{"formula": "Al0.24Ga0.76N (film, A1, partially relaxed on GaN, along c)", "source": "experimental", "zone-centre TO phonon [cm⁻¹]": 550.7}
{"formula": "RbBr (Fm-3m, NaCl type)", "source": "experimental", "zone-centre TO phonon [cm⁻¹]": 88}
{"formula": "CdTe (300 K)", "source": "experimental", "zone-centre TO phonon [cm⁻¹]": 140.1}
{"formula": "CaF2 (Fm-3m, fluorite, 100 K)", "source": "experimental", "zone-centre TO phonon [cm⁻¹]": 272}
{"formula": "Pb0.829Sr0.171Se (film, PbSe-like mode)", "source": "experimental", "zone-centre TO phonon [cm⁻¹]": 50.5}
{"formula": "ZnS (P63mc, wurtzite, E1)", "source": "experimental", "zone-centre TO phonon [cm⁻¹]": 274}
{"formula": "RbF (low temperature)", "source": "experimental", "zone-centre TO phonon [cm⁻¹]": 163}
{"formula": "Ge (film, rapid-melt-grown single-crystal strip on SiNx/Si)", "source": "experimental", "zone-centre TO phonon [cm⁻¹]": 299}
{"formula": "InN (F-43m, film, 2.1e+19 carriers per cm³, zincblende)", "source": "experimental", "zone-centre TO phonon [cm⁻¹]": 468.9}
{"formula": "GaN (P63mc, wurtzite, A1)", "source": "experimental", "zone-centre TO phonon [cm⁻¹]": 530}
{"formula": "EuO (Fm-3m)", "source": "experimental", "zone-centre TO phonon [cm⁻¹]": 182}
{"formula": "MnO (main resonance of two-oscillator fit)", "source": "experimental", "zone-centre TO phonon [cm⁻¹]": 262}
{"formula": "CdTe (F-43m, zincblende)", "source": "experimental", "zone-centre TO phonon [cm⁻¹]": 150}
{"formula": "CaF2 (Fm-3m, fluorite, infrared-active F1u mode)", "source": "experimental", "zone-centre TO phonon [cm⁻¹]": 257}
{"formula": "GaAs (F-43m, zincblende)", "source": "experimental", "zone-centre TO phonon [cm⁻¹]": 267.6}
{"formula": "NaF", "source": "experimental", "zone-centre TO phonon [cm⁻¹]": 239}